As measured, RbO3 (within ozonide ion, for O-O) is found to have a bond length of 1.3 Å.
LiAlSi2O6 (C2/c, spodumene, C-centered clinopyroxene, mean of 4, tetrahedral site, for Si-O) was studied experimentally, and its bond length equals 1.6 Å.
As measured, Be(OH)2 (for O-H) is found to have a bond length of 0.96 Å.
CrO2 (P42/mnm, rutile structure, for Cr-O) was studied experimentally, and its bond length equals 1.9 Å.
As measured, Rb6C60 (powder, bcc, for Rb-C) is found to have a bond length of 3.2 Å.
Y3Al5O12 (Ia-3d, garnet, longer of two Y-O distances, for Y-O) was studied experimentally, and its bond length equals 2.4 Å.
P (P2/c, Hittorf (violet), mean bond length within layers, for P-P) was studied experimentally, and its bond length equals 2.2 Å.
Pu5Rh3 (P4/ncc, Pu5Rh3 type, for Rh-Rh) was studied experimentally, and its bond length equals 3 Å.